compound, source, linear thermal expansion coefficient [10⁻⁶/K]
"Al2O3 (ceramic, 99.5% purity)", measured, 6.5
"Co0.966W0.034 (90Co-10W by weight, well-annealed, provisional value, 400 K)", measured, 12.1
"Al2O3 (ceramic, dense, 99.5% Al2O3, 298 to 1273 K)", measured, 8.4
Cr2N (293 to 1373 K), measured, 9.41